Reported measurements

Q: What static permittivity has been measured for MgF2 (film, evaporated, 298 K)?
A: 6.5.

Task: give the experimental result for (Ca0.4Sm0.4TiO3)0.3(Li0.5Nd0.5TiO3)0.7 (ceramic, microwave frequency).
Answer: static permittivity 106

Q: What static permittivity has been measured for ZnO (hexagonal, 300 K)?
A: 7.9.

Task: give the experimental result for Ba2LaNbO6 (ceramic, at 7.2 GHz).
Answer: static permittivity 37.4